Values from experiment

Experiment gives Se (P3121, trigonal (metallic form)) a unit cell of a = 4.35 Å, c = 4.95 Å.

Experiment gives SmCrO3 (orthorhombic Pbnm) a unit cell of a = 5.37 Å, b = 5.5 Å, c = 7.65 Å.

Experiments find that LiAlSiO4 (R-3, H1_3 type) has a unit cell of a = 13.53 Å, c = 9.04 Å.

Experiments find that LaGe2 (I41/amd, α-ThSi2 type) has a unit cell of a = 4.32 Å, c = 14.21 Å.

Experiments find that ErBa2Cu3O7 (nominal O7) has a unit cell of b = 3.85 Å.

Experiment gives YbFe2O4 (R-3m, YbFe2O4 type) a unit cell of a = 3.46 Å.

Experiments find that YBa2Cu3O7 (film, bottom layer, PLD on SrTiO3 at 872 C, cation disorder) has a unit cell of c = 11.74 Å.

Experiments find that Pu3Zn22 (I41/amd) has a unit cell of a = 8.85 Å, c = 21.18 Å.

Experiment gives MnY2S4 (MnY2S4 type) a unit cell of b = 12.75 Å.

Experiment gives Ag3AsS3 (xanthokon) a unit cell of a = 12 Å, b = 6.26 Å, c = 17.08 Å.

Experiment gives F (monoclinic) a unit cell of a = 5.5 Å.

Experiment gives Mg3Sb2 (P-3m1, La2O3 type, alpha form) a unit cell of a = 4.58 Å, c = 7.24 Å.